Experimental results

composition & method & density [g/cm³] \\
\hline
Si3N4 (whisker) & experiment & 3.18 \\
Ca2SiO4 (β (larnite)) & experiment & 3.28 \\
CaTiO3 (perovskite, orthorhombic) & experiment & 4.05 \\
Th0.015Nb0.06W0.94O3 (tetragonal, calculated from lattice constants) & experiment & 7.14 \\